Laboratory data

- UGa2 (P6/mmm, AlB2 type, along c): Curie-Weiss temperature (experimental) -148 K
- ZnV2O4 (Fd-3m, spinel): Curie-Weiss temperature (experimental) -600 K